Experiments find that AlLi (δ, precipitate in Al-Li alloys) has a unit cell of a = 6.38 Å. Experiments find that TiN0.72 (Fm-3m, polycrystal, NaCl type) has a unit cell of a = 4.242 Å. Experiments find that BaDy0.5Nb0.5O3 (perovskite, cubic or pseudocubic cell) has a unit cell of a = 4.224 Å. Experiments find that TiSb2 (I4/mcm, Al2Cu type (C16)) has a unit cell of a = 6.653 Å. Experiment gives Ni3ZnC0.7 (cubic, fcc metal sublattice with interstitial C) a unit cell of a = 3.66 Å. Experiment gives Cs2NH4AlF6 (Fm-3m, cubic elpasolite) a unit cell of a = 9.056 Å. Experiments find that Ba(B(OH)4)2(H2O) (P21/b setting, unique axis c) has a unit cell of a = 5.961 Å, b = 15.16 Å, c = 8.543 Å. Experiment gives RbMgF3 (monoclinic perovskite) a unit cell of a = 8.19 Å.